Laboratory data

- SnS (80 K): Debye temperature (experimental) 270 K
- Cr (Debye fit near T/theta = 0.3, calorimetric): Debye temperature (experimental) 430 K
- Tl (high-temperature value, from half the Debye temperature up to it, calorimetric): Debye temperature (experimental) 100 K
- Ag: Debye temperature (experimental) 227 K
- TaSi2 (calorimetric): Debye temperature (experimental) 465 K
- Zr (from data between half the Debye temperature and the Debye temperature, calorimetric): Debye temperature (experimental) 250 K
- RhSc (Pm-3m, CsCl type, extrapolated to 0 K, calorimetric): Debye temperature (experimental) 409 K
- In (moderate-temperature value): Debye temperature (experimental) 129 K
- Ir (fcc, mean value): Debye temperature (experimental) 430 K
- Ba8Ga16Ge30 (diffraction): Debye temperature (experimental) 300 K
- C (diamond): Debye temperature (experimental) 2000 K
- C (Fd-3m, diamond, approximate value): Debye temperature (experimental) 1860 K